{"formula": "Sr0.3Ba0.7Nb2O6 (undoped, a and b refined separately)", "source": "experimental", "unit cell": "a = 12.478 Å, b = 12.487 Å, c = 3.97 Å"}
{"formula": "AlOCl (FeOCl type)", "source": "experimental", "unit cell": "a = 3.62 Å, b = 3.61 Å, c = 7.67 Å"}
{"formula": "VO2 (P4/ncc, VO2 (A_L))", "source": "experimental", "unit cell": "a = 8.43 Å"}
{"formula": "TlCr(SO4)2(H2O)12 (alum)", "source": "experimental", "unit cell": "a = 12.263 Å"}
{"formula": "Nd(BrO3)3(H2O)9 (G2_2 type)", "source": "experimental", "unit cell": "a = 11.75 Å, c = 6.77 Å"}
{"formula": "K2SnTe5 (tetragonal)", "source": "experimental", "unit cell": "a = 8.481 Å, c = 15.369 Å"}
{"formula": "PbSeO3 (molybdomenite, monoclinic)", "source": "experimental", "unit cell": "a = 4.544 Å"}
{"formula": "Tb0.5La0.5Sc3(BO3)4 (R32, huntite, nominal composition x = 0.5)", "source": "experimental", "unit cell": "a = 9.803 Å, c = 7.96 Å"}